Laboratory data

[lab-measured] Ge (diamond): vacancy formation energy = 2.4 eV
[lab-measured] Pb (fcc, for Pb): vacancy formation energy = 0.54 eV
[lab-measured] Fe (Im-3m, α, ferromagnetic): vacancy formation energy = 1.6 eV
[lab-measured] U (polycrystal, γ): vacancy formation energy = 1.2 eV